Experimental results

Experiment gives KOCN a melting point of 315 °C. Experiments find that PrCl3(H2O)7 has a melting point of 106 °C. Experiments find that CaWO4 has a melting point of 1540 °C. Experiments find that Ta2C (incongruent, peritectic) has a melting point of 3500 °C. Experiments find that SbBr3 has a melting point of 90 °C. Experiments find that UO2 has a melting point of 2840 °C. Experiments find that Cr5Si3 has a melting point of 1680 °C. Experiments find that In2Te3 (cubic) has a melting point of 667 °C. Experiment gives SbI3 (rhombohedral) a melting point of 171 °C. Experiment gives Pt (approximate) a melting point of 1770 °C. Experiments find that Y5Si3C2 (nominal composition) has a melting point of 1540 °C. Experiments find that AlAs (F-43m, zinc-blende) has a melting point of 1760 °C. Experiment gives CrCl3(H2O)6 (violet, [Cr(H2O)6]Cl3, rhombohedral) a melting point of 90 °C. Experiments find that PdSb2 has a melting point of 680 °C. Experiment gives N2 (solid) a melting point of -210 °C. Experiments find that As2S3 (orpiment) has a melting point of 310 °C. Experiment gives Pt0.899Ir0.101 (solidus) a melting point of 1780 °C. Experiments find that IrSb3 (Im-3, skutterudite) has a melting point of 1140 °C. Experiments find that LaS2 has a melting point of 1650 °C. Experiments find that Al2O3 has a melting point of 2020 °C. Experiments find that SnSe2 has a melting point of 625 °C. Experiments find that Cr2MoB4 has a melting point of 2270 °C. Experiments find that TaC has a melting point of 3820 °C. Experiment gives NbF5 (MoF5 type) a melting point of 79 °C.